Experimental results

In the laboratory, K2HPO4(H2O)6 shows a melting point of 14 °C.
In the laboratory, S (orthorhombic, metastable at melting point) shows a melting point of 112.8 °C.
In the laboratory, Pt2Si (high-temperature phase) shows a melting point of 1100 °C.
In the laboratory, KAlBr4 shows a melting point of 192.5 °C.
According to lab measurements, Sm2O3 has a melting point of 2270 °C.
In the laboratory, SiO2 (hexagonal) shows a melting point of 1425 °C.
According to lab measurements, ThSi2 (congruent, approximate) has a melting point of 1900 °C.
In the laboratory, Mg2Sn shows a melting point of 775 °C.
According to lab measurements, PuB2 has a melting point of 1825 °C.
According to lab measurements, Zn(NO3)2(H2O)1 has a melting point of 73 °C.
According to lab measurements, Cu2O (Pn-3m) has a melting point of 1230 °C.
According to lab measurements, As0.255Sb0.745 (R-3m, A7, congruent, minimum of the As-Sb liquidus) has a melting point of 612 °C.
According to lab measurements, In (triple point, IPTS-68 scale) has a melting point of 156.63 °C.
In the laboratory, H5IO6 (approximate) shows a melting point of 130 °C.
According to lab measurements, LuCl3 (monoclinic) has a melting point of 925 °C.
According to lab measurements, Pu (ε, bcc) has a melting point of 639.5 °C.
According to lab measurements, SO2 has a melting point of -73 °C.
According to lab measurements, Tl2Sn2S3 (monoclinic, incongruent) has a melting point of 406 °C.
In the laboratory, Cr2Ta shows a melting point of 1980 °C.
In the laboratory, H2SO4(H2O)2 shows a melting point of -38 °C.
According to lab measurements, Al2O3 (R-3c, sapphire, Ti-doped laser crystal) has a melting point of 2050 °C.
In the laboratory, Gd3Sc2Ga3O12 (Ia-3d, garnet) shows a melting point of 1850 °C.
According to lab measurements, Na2S2O7 has a melting point of 400.9 °C.
According to lab measurements, Cs2GaP3O10 has a melting point of 735 °C.